Measured properties

Fe2F5(H2O)2 (inverse weberite, 298 K) was studied experimentally, and its unit cell equals b = 10.897 Å. As measured, Pb0.5Cr5Se8 (monoclinic) is found to have a unit cell of a = 18.72 Å, b = 7.188 Å, c = 8.951 Å. Th2Ge0.4Si0.6 (silicon solubility limit) was studied experimentally, and its unit cell equals a = 7.38 Å, c = 6.025 Å. As measured, Au2Na (cF24) is found to have a unit cell of a = 7.81 Å.